Th(NO3)4(H2O)5 (orthorhombic) by measurement -> unit cell a = 11.18 Å, b = 22.87 Å, c = 10.57 Å
P2O5 (R3c, M-P2O5 (molecular lattice, P4O10 molecules)) by measurement -> unit cell a = 10.31 Å, c = 13.3 Å